Values from experiment

GaSb (cubic) by measurement -> formation enthalpy -42 kJ/mol
TiO (s-A (low-temperature), 298 K) by measurement -> formation enthalpy -519.61 kJ/mol
(NH4)2C2O4 (298 K) by measurement -> formation enthalpy -1123 kJ/mol
Ca(ClO4)2 (298 K) by measurement -> formation enthalpy -747.8 kJ/mol
GeS (298 K) by measurement -> formation enthalpy -76.868 kJ/mol
Mg2Al3(AlSi5O18) (cordierite, 298.15 K) by measurement -> formation enthalpy -9134.5 kJ/mol
FeS2 (pyrite, 298 K) by measurement -> formation enthalpy -177.8 kJ/mol
Zn3P2 (298 K) by measurement -> formation enthalpy -195 kJ/mol
SbF3 (298 K) by measurement -> formation enthalpy -903.7 kJ/mol
Cr2O3 (eskolaite, 298 K) by measurement -> formation enthalpy -1141 kJ/mol
KF (298 K) by measurement -> formation enthalpy -568.9 kJ/mol
MnF2 (P42/mnm, rutile, 298 K) by measurement -> formation enthalpy -849.4 kJ/mol
CaF2 (298.15 K) by measurement -> formation enthalpy -1229.3 kJ/mol
SO3 (β, 298 K) by measurement -> formation enthalpy -449.6 kJ/mol
NI3(NH3) (298 K) by measurement -> formation enthalpy 146 kJ/mol
AgBr (cubic, 298 K) by measurement -> formation enthalpy -101 kJ/mol
MgNi2 (P63/mmc, MgNi2 type (C36), 298 K) by measurement -> formation enthalpy -55.3 kJ/mol
Cs2SO3 (298 K) by measurement -> formation enthalpy -1103 kJ/mol
MnCO3 (amorphous, 298 K) by measurement -> formation enthalpy -882.8 kJ/mol
CrO3 (298 K) by measurement -> formation enthalpy -579.45 kJ/mol
Re5Si3 (298 K) by measurement -> formation enthalpy -161 kJ/mol
Al6Si2O13 (mullite, 298 K) by measurement -> formation enthalpy -6775 kJ/mol
Cd3As2 (298.15 K) by measurement -> formation enthalpy -41.84 kJ/mol
Cs2Re2Br8 (from heat of oxidation in aqueous bromate) by measurement -> formation enthalpy -1171 kJ/mol
Tc2O7(H2O) (298 K) by measurement -> formation enthalpy -1414.1 kJ/mol
NiBr2 by measurement -> formation enthalpy -226.8 kJ/mol
ZrO0.079 (298 K) by measurement -> formation enthalpy -41.87 kJ/mol
CdF2 (298 K) by measurement -> formation enthalpy -697.1 kJ/mol
SiC (β, cubic, 298 K) by measurement -> formation enthalpy -65 kJ/mol
KAl2(AlSi3O10)(OH)2 (muscovite, 298 K) by measurement -> formation enthalpy -5984.2 kJ/mol
P2O5 (298 K) by measurement -> formation enthalpy -1531.5 kJ/mol
Li3AlF6 (rhomb, 298 K) by measurement -> formation enthalpy -3376.5 kJ/mol